Values from experiment

Co (P63/mmc, hcp) | experimental | linear thermal expansion coefficient 12.2 10⁻⁶/K
Ir (600 K) | experimental | linear thermal expansion coefficient 7.02 10⁻⁶/K
Mg2Al4Si5O18 (ceramic, cordierite, average) | experimental | linear thermal expansion coefficient 2 10⁻⁶/K
AlN (ceramic, commercial sintered ceramic) | experimental | linear thermal expansion coefficient 5 10⁻⁶/K